Values from experiment

## Si (for C)
Experimental results
activation energy of diffusion: 2.9 eV

## InSb (approximate, for Ag)
Experimental results
activation energy of diffusion: 0.25 eV

## Pt (fcc, dilute limit, for H)
Experimental results
activation energy of diffusion: 0.27 eV

## Ni53Sb47 (P63/mmc, B8_2, for Sb, in the basal plane)
Experimental results
activation energy of diffusion: 2.9 eV

## CoCr2O4 (spinel, for Cr)
Experimental results
activation energy of diffusion: 3.7 eV

## Zr (β, for C, 1373 to 2073 K)
Experimental results
activation energy of diffusion: 1.5 eV

## Na2S (in hydrogen, for Na, 793 to 973 K)
Experimental results
activation energy of diffusion: 1.7 eV

## Cu (fcc, self-diffusion, for Cu)
Experimental results
activation energy of diffusion: 2.1 eV

## Si (high-temperature regime, for Ge, 1303 to 1575 K)
Experimental results
activation energy of diffusion: 5 eV

## Pd (fcc, dilute limit, lower of two temperature ranges, for H)
Experimental results
activation energy of diffusion: 0.13 eV

## AuZn (β', for Au, 701 to 923 K)
Experimental results
activation energy of diffusion: 1.4 eV

## Pt (for Pt)
Experimental results
activation energy of diffusion: 2.9 eV

## Si (approximate value, for Si)
Experimental results
activation energy of diffusion: 4.9 eV

## Be (for Cu, along a, 973 to 1273 K)
Experimental results
activation energy of diffusion: 2 eV

## InSb (self-diffusion, shallow part of profile, for In)
Experimental results
activation energy of diffusion: 4.3 eV

## Ge (for Li)
Experimental results
activation energy of diffusion: 0.5 eV